Reported measurements

Experiment gives YBa2Cu4O8 (Cmmm, Y-124, Ba-O2 site pair, for Ba-O) a bond length of 2.962 Å.
Experiments find that CuAsS (lautite, for As-S) has a bond length of 2.25 Å.
Experiments find that Mn2GeS4 (mean metal-anion distance, for Mn-S) has a bond length of 2.615 Å.
Experiment gives PbZrF6 (β-BaZrF6 type, A-site (shared-edge) F of ZrF8 dodecahedron, for Zr-F) a bond length of 2.19 Å.
Experiment gives MoO2 (for Mo-O) a bond length of 2 Å.
Experiment gives GaP (four-coordinate structure, for Ga-P) a bond length of 2.36 Å.
Experiments find that Ti (P63/mmc, α, hcp, average over the differing neighbour directions in hcp, for Ti-Ti, 293 K) has a bond length of 2.93 Å.
Experiments find that Nb6I11 (average within distorted Nb6 cluster, for Nb-Nb) has a bond length of 2.85 Å.
Experiment gives Ba(AuF6)2 (powder, for Au-F) a bond length of 1.86 Å.
Experiment gives Cu(NH3)4SeO4 (for Cu-N) a bond length of 2.005 Å.
Experiments find that YBa2Cu3O6.40 (P4/mmm, powder, tetragonal, Y-O2 bond, for Y-O, 296 K) has a bond length of 2.394 Å.
Experiment gives CdSb (orthorhombic, for Cd-Cd) a bond length of 2.99 Å.